Measured properties

Experiments find that PbGa2S4 (orthorhombic, calculated from X-ray cell) has a density of 4.9 g/cm³.

Experiments find that UAl2 has a density of 8.1 g/cm³.

Experiment gives U (tetragonal, 993 K) a density of 18 g/cm³.

Experiment gives PtAs2 (sperrylite, printed as specific gravity) a density of 11 g/cm³.